Laboratory data

Au (600 K) by measurement -> thermal conductivity 304 W/(m K)
Au (Fm-3m, at the melting point) by measurement -> thermal conductivity 247 W/(m K)
Ir (573 K) by measurement -> thermal conductivity 139 W/(m K)
Cd (at either 0 C or 20 C, along c, 273 to 293 K) by measurement -> thermal conductivity 83.7 W/(m K)
Na (298 K) by measurement -> thermal conductivity 142 W/(m K)
IrSb3 (Im-3, skutterudite, 300 K) by measurement -> thermal conductivity 9 W/(m K)
Ag6In4.4Sb61Te28.6 (film, crystalline) by measurement -> thermal conductivity 1.7 W/(m K)
Be (I-70H grade, 298 K) by measurement -> thermal conductivity 216 W/(m K)
BeO (P63mc, ceramic, wurtzite, 300 K) by measurement -> thermal conductivity 281 W/(m K)
C (graphite, single crystal or low-porosity sintered, 673 K) by measurement -> thermal conductivity 112 W/(m K)
ZnSe by measurement -> thermal conductivity 18 W/(m K)
UO2 (ceramic, 1273 K) by measurement -> thermal conductivity 3.4 W/(m K)
PbTe (lattice part, 300 K) by measurement -> thermal conductivity 2.01 W/(m K)
AlN (substrate material) by measurement -> thermal conductivity 185 W/(m K)
TiO2 (P42/mnm, ceramic, rutile, 298 K) by measurement -> thermal conductivity 5.02 W/(m K)
Au (373 K) by measurement -> thermal conductivity 295.6 W/(m K)
KNbO3 (orthorhombic) by measurement -> thermal conductivity 4 W/(m K)
In1.81Sn0.19O3 (film, bixbyite, 200 nm polycrystalline film, through thickness, sputtered in 0% O2, composition from target) by measurement -> thermal conductivity 5.9 W/(m K)
NaCo2O4 (300 K) by measurement -> thermal conductivity 3.9 W/(m K)
B (400 K) by measurement -> thermal conductivity 18.7 W/(m K)
MgAl2O4 (ceramic, spinel, 1273 K) by measurement -> thermal conductivity 5.86 W/(m K)
UO2 (ceramic, sintered, 1000 K) by measurement -> thermal conductivity 3.7 W/(m K)
Zn (692.7 K) by measurement -> thermal conductivity 99.3 W/(m K)
Re (polycrystal, 600 K) by measurement -> thermal conductivity 44 W/(m K)